Values from experiment

AlFeF5(H2O)7 (Fe2+ in Fe(OH2)6 octahedra, for Fe, 76 K) by measurement -> quadrupole splitting 3.672 mm/s